Reported measurements

NbC (ceramic) was studied experimentally, and its microindentation hardness equals 19.6 GPa.
NiSi (load 0.2 N, 293 K) was studied experimentally, and its microindentation hardness equals 4 GPa.
As measured, Al6Si2O13 (mullite, 295 K) is found to have a microindentation hardness of 15 GPa.
B (amorphous, film, coating on steel after pulsed electron beam treatment, traces of boron nitride) was studied experimentally, and its microindentation hardness equals 15.5 GPa.
As measured, ThB76 (298 K) is found to have a microindentation hardness of 22.7 GPa.
Be17Nb2 (polycrystal, rhombohedral, 1373 K) was studied experimentally, and its microindentation hardness equals 5.8 GPa.
TiC (made by powder metallurgy) was studied experimentally, and its microindentation hardness equals 28.5 GPa.
As measured, Cr (film, deposited from 30 eV ions on Cu, 1 um grains) is found to have a microindentation hardness of 8 GPa.